formula, source, melting point [°C]
ThO2, experimental, 3290